According to lab measurements, Ca3(PO4)2 (α-TCP) has a monoclinic angle β of 126.35 °.